Measured properties

Q: What linear thermal expansion coefficient has been measured for TiN (298 to 1373 K)?
A: 9.35 10⁻⁶/K.

Q: What linear thermal expansion coefficient has been measured for Al (298 K)?
A: 23.4 10⁻⁶/K.

Task: give the experimental result for Be3Al2Si6O18 (beryl).
Answer: linear thermal expansion coefficient 1.3 10⁻⁶/K

Q: What linear thermal expansion coefficient has been measured for Si (Fd-3m, 300 K)?
A: 2.618 10⁻⁶/K.

Q: What linear thermal expansion coefficient has been measured for Cd (hexagonal, in the basal plane, 273 K)?
A: 17 10⁻⁶/K.

Task: give the experimental result for Ho (300 K).
Answer: linear thermal expansion coefficient 9.8 10⁻⁶/K

Q: What linear thermal expansion coefficient has been measured for Y2(WO4)3 (orthorhombic, along a, 473 to 1073 K)?
A: -9.78 10⁻⁶/K.

Task: give the experimental result for Ho (in the basal plane, 300 K).
Answer: linear thermal expansion coefficient 5 10⁻⁶/K

Q: What linear thermal expansion coefficient has been measured for SiO2 (amorphous, type I silica glass, 273 to 573 K)?
A: 0.556 10⁻⁶/K.

Q: What linear thermal expansion coefficient has been measured for TlCl (288 to 333 K)?
A: 54.57 10⁻⁶/K.

Q: What linear thermal expansion coefficient has been measured for TiB2 (along a, 300 to 1300 K)?
A: 7.3 10⁻⁶/K.

Task: give the experimental result for MgF2 (in the basal plane, 500 K).
Answer: linear thermal expansion coefficient 11.5 10⁻⁶/K

Q: What linear thermal expansion coefficient has been measured for Cr2B (Fddd, Mg2Cu type)?
A: 14.2 10⁻⁶/K.

Q: What linear thermal expansion coefficient has been measured for Rh (1600 K)?
A: 15.4 10⁻⁶/K.

Q: What linear thermal expansion coefficient has been measured for SiC (ceramic, α, sintered, 298 to 473 K)?
A: 2.97 10⁻⁶/K.

Task: give the experimental result for Al2O3 (polycrystal, alpha).
Answer: linear thermal expansion coefficient 8.5 10⁻⁶/K

Task: give the experimental result for TiO2 (along a).
Answer: linear thermal expansion coefficient 6.8 10⁻⁶/K

Task: give the experimental result for Pd (1200 K).
Answer: linear thermal expansion coefficient 15.7 10⁻⁶/K

Q: What linear thermal expansion coefficient has been measured for As (along c, 85 K)?
A: 31.25 10⁻⁶/K.

Task: give the experimental result for ZrO2 (tetragonal).
Answer: linear thermal expansion coefficient 13 10⁻⁶/K

Task: give the experimental result for Y2O3 (273 to 1000 K).
Answer: linear thermal expansion coefficient 7.5 10⁻⁶/K

Task: give the experimental result for RbCl (Fm-3m, rock-salt, 2.382 K).
Answer: linear thermal expansion coefficient -0.0002 10⁻⁶/K

Q: What linear thermal expansion coefficient has been measured for BaS (cubic, 298 to 1273 K)?
A: 12 10⁻⁶/K.

Q: What linear thermal expansion coefficient has been measured for Mg (close-packed hexagonal, 293 to 373 K)?
A: 26.1 10⁻⁶/K.

Task: give the experimental result for C (graphite, along c, 288 to 1073 K).
Answer: linear thermal expansion coefficient 23.8 10⁻⁶/K

Task: give the experimental result for Pb (553 K).
Answer: linear thermal expansion coefficient 34.3 10⁻⁶/K

Q: What linear thermal expansion coefficient has been measured for V (polycrystal, 273 to 313 K)?
A: 7.8 10⁻⁶/K.

Task: give the experimental result for SiC (ceramic, pressureless sintered, density 3.10 g/cm3).
Answer: linear thermal expansion coefficient 4.3 10⁻⁶/K

Q: What linear thermal expansion coefficient has been measured for TiC (Fm-3m, NaCl type, 83 to 299 K)?
A: 3.4 10⁻⁶/K.

Task: give the experimental result for Al2TiO5 (ceramic, polycrystalline average, 298 to 1473 K).
Answer: linear thermal expansion coefficient 1 10⁻⁶/K

Task: give the experimental result for RbBr (270 K).
Answer: linear thermal expansion coefficient 36.98 10⁻⁶/K

Q: What linear thermal expansion coefficient has been measured for Cd (hcp, 273 to 373 K)?
A: 29.4 10⁻⁶/K.